- NpRh3 (Pm-3m, polycrystal, AuCu3 type, 298 K): unit cell (lab-measured) a = 4.007 Å
- SiO2 (P3221, α-quartz): unit cell (lab-measured) a = 4.914 Å, c = 5.405 Å
- CaFe3Si2O8(OH) (ilvaite, orthorhombic): unit cell (lab-measured) a = 8.8 Å, b = 13.019 Å, c = 5.852 Å
- UGaRh (P-62m, Fe2P type): unit cell (lab-measured) a = 7.006 Å
- DyCl3(H2O)6 (298 K): unit cell (lab-measured) b = 6.49 Å
- Ti0.9N (Fm-3m, NaCl type): unit cell (lab-measured) a = 4.231 Å
- Ti2CdC (P63/mmc, H phase): unit cell (lab-measured) a = 3.099 Å
- Cs8Cu2GeSe14 (monoclinic): unit cell (lab-measured) a = 7.823 Å, b = 23.953 Å, c = 6.02 Å